{"formula": "Mo (973 K)", "source": "measured", "resistivity [μΩ cm]": 23}
{"formula": "WSi2 (along [110], 293 K)", "source": "measured", "resistivity [μΩ cm]": 11.9}
{"formula": "Zr (polycrystal, reactor grade, low Hf)", "source": "measured", "resistivity [μΩ cm]": 40}
{"formula": "Nb0.5Ti0.5 (arc-melted, cold rolled, annealed 70 h at 1000 C, water quenched, 300 K)", "source": "measured", "resistivity [μΩ cm]": 70}
{"formula": "Ga (295 K)", "source": "measured", "resistivity [μΩ cm]": 14.8}
{"formula": "Au0.028Pd0.972 (400 K)", "source": "measured", "resistivity [μΩ cm]": 16.07}
{"formula": "Nd (hexagonal)", "source": "measured", "resistivity [μΩ cm]": 64.3}
{"formula": "TaC0.85 (γ)", "source": "measured", "resistivity [μΩ cm]": 41.2}
{"formula": "Al (293 K)", "source": "measured", "resistivity [μΩ cm]": 2.9}
{"formula": "Li (Im-3m, bcc, 6Li isotope, residual resistivity subtracted, 273.15 K)", "source": "measured", "resistivity [μΩ cm]": 8.37}
{"formula": "V (residual resistivity subtracted, 150 K)", "source": "measured", "resistivity [μΩ cm]": 8.6}
{"formula": "Pr", "source": "measured", "resistivity [μΩ cm]": 67.98}
{"formula": "Nb0.975Re0.025", "source": "measured", "resistivity [μΩ cm]": 17.5}
{"formula": "CrB (orthorhombic)", "source": "measured", "resistivity [μΩ cm]": 64}
{"formula": "Eu (Im-3m, bcc)", "source": "measured", "resistivity [μΩ cm]": 89}
{"formula": "U (α)", "source": "measured", "resistivity [μΩ cm]": 28}
{"formula": "Zn (P63/mmc, hcp, given as conductivity)", "source": "measured", "resistivity [μΩ cm]": 6.02}
{"formula": "Ru (bulk)", "source": "measured", "resistivity [μΩ cm]": 7.59}
{"formula": "CeB6 (ceramic, spark plasma sintered from ball-milled nanopowder, 773 K)", "source": "measured", "resistivity [μΩ cm]": 60.54}
{"formula": "Fe (293 K)", "source": "measured", "resistivity [μΩ cm]": 9.71}
{"formula": "Ag (600 K)", "source": "measured", "resistivity [μΩ cm]": 3.58}
{"formula": "Ir (temperature-dependent part, residual 0.10 uohm cm subtracted, 140 K)", "source": "measured", "resistivity [μΩ cm]": 1.96}
{"formula": "Tl (273 K)", "source": "measured", "resistivity [μΩ cm]": 14.9}
{"formula": "Pb (150 K)", "source": "measured", "resistivity [μΩ cm]": 10.2}